Laboratory data

Experiments find that SiO2 (amorphous, film, plasma deposited) has a density of 2.3 g/cm³.
Experiments find that TeO2 (P41212, paratellurite) has a density of 5.99 g/cm³.
Experiment gives Co85.5P14.5 (amorphous, electrodeposited foil) a density of 7.89 g/cm³.
Experiment gives PbTe (200 K) a density of 8.2872 g/cm³.